Measurements on SiC (F-43m, 3C, acceptor, for Al) yield a defect level above the valence band of 0.277 eV.

By experiment, one obtains for GaAs (acceptor, Ga on As site, deeper of two levels, neutron-irradiated, for Ga antisite, 77 K) a defect level above the valence band of 0.2 eV.

By experiment, one obtains for CdSe (single donor (0/+), for V) a defect level above the valence band of 1.4 eV.

By experiment, one obtains for Si (metastable, Al-gettered p-type, for Fe-vacancy pair) a defect level above the valence band of 0.33 eV.